[experimental] Ce2C3 (373 to 1173 K): linear thermal expansion coefficient = 14.7 10⁻⁶/K
[experimental] Mg2SiO4 (ceramic, forsterite, 298 to 973 K): linear thermal expansion coefficient = 12 10⁻⁶/K
[experimental] CaZr4(PO4)6 (ceramic, NZP type, bulk, 302 to 1273 K): linear thermal expansion coefficient = 0.25 10⁻⁶/K
[experimental] ZrC (cubic): linear thermal expansion coefficient = 6.74 10⁻⁶/K